Measured properties

ZnO by measurement -> zone-centre LO phonon 75 meV
Al0.53In0.47As (AlAs-like mode) by measurement -> zone-centre LO phonon 46 meV
Ga0.84In0.16Sb (polycrystal, 300 K) by measurement -> zone-centre LO phonon 29 meV
AgCl by measurement -> zone-centre LO phonon 23 meV